composition, source, unit cell
"NiO (Fm-3m, powder, rock-salt, in two-phase Ni/Al oxide calcined at 1173 K)", experimental, a = 4.177 Å
NiB12 (cubic), experimental, a = 7.385 Å
Sr(Ca0.33Ta0.67)O3 (hexagonal ordered Ba(Sr0.33Ta0.67)O3 type), experimental, "a = 5.764 Å, c = 7.096 Å"
"CrVO4 (P42/mnm, rutile type, high-pressure form)", experimental, "a = 4.551 Å, c = 2.844 Å"
MoSe2, experimental, a = 3.29 Å
Ag2BaSnS4 (orthorhombic), experimental, "a = 7.12 Å, b = 8.11 Å, c = 6.85 Å"
Ca5(SiO4)2(SO4) (ternesite), experimental, "a = 6.863 Å, b = 15.387 Å, c = 10.181 Å"
K2FeF5, experimental, "a = 7.406 Å, b = 12.877 Å, c = 20.428 Å"
"PrCu2Sn2 (P4/nmm, CaBe2Ge2 type)", experimental, "a = 4.435 Å, c = 10.469 Å"
"Bi2.5K0.5Nb2O9 (Aurivillius m=2, 298 K)", experimental, "a = 5.5 Å, b = 5.496 Å, c = 25.252 Å"
"Mg(OH)2 (P-3m1, C6 type (CdI2))", experimental, "a = 3.142 Å, c = 4.758 Å"
"Sr (Im-3m, β, bcc, above 547 C)", experimental, a = 4.87 Å
Tb6Al3.33S14 (Ce6Al3.33S14 type), experimental, "a = 9.67 Å, c = 6.07 Å"
"Ni2Si (powder, δ)", experimental, a = 7.06 Å
"PtSn (P63/mmc, NiAs type (B8))", experimental, "a = 4.11 Å, c = 5.44 Å"
"In2Te3 (β, cubic, disordered)", experimental, a = 6.16 Å
"BaTiO3 (cubic, crystallites precipitated in tellurite glass-ceramic)", experimental, a = 4.045 Å
CaMg2Si4O10(OH)2 (calciotalc), experimental, "a = 5.18 Å, b = 9.25 Å"
NaAlSi3O8 (high albite), experimental, a = 8.156 Å
"Gd (P63/mmc, hcp, 293 K)", experimental, "a = 3.629 Å, c = 5.76 Å"
"S (β, monoclinic, 376 K)", experimental, "a = 10.92 Å, c = 10.98 Å"
"Ba2BiYO6 (Fm-3m, ordered perovskite)", experimental, a = 8.568 Å
"BiOF (P4/nmm, tetragonal, E0_1 type)", experimental, "a = 3.747 Å, c = 6.226 Å"
LiBaF3 (perovskite type), experimental, a = 3.996 Å